Laboratory data

KNO3 (niter) by measurement -> unit cell a = 5.43 Å, b = 9.19 Å, c = 6.46 Å
Fe2.2C (P63/mmc, ε') by measurement -> unit cell a = 2.75 Å, c = 4.34 Å
Y3Al5O12 (Ia-3d, garnet) by measurement -> unit cell a = 12.002 Å
CrSi2 by measurement -> unit cell a = 4.422 Å
Tl0.267Rb0.267Fe2Se2 (I4/mmm, powder, I4/mmm 122 phase, minority phase in phase-separated crystals, along a, 400 K) by measurement -> unit cell a = 3.855 Å
Fe2.75Si0.25O4 (Fd-3m, spinel) by measurement -> unit cell a = 8.354 Å
CdGa3NdSe7 (tetragonal) by measurement -> unit cell a = 9.64 Å, c = 6.25 Å
MoO0.1F2.9 (Pm-3m, cubic ReO3 structure, oxygen content approximate) by measurement -> unit cell a = 3.898 Å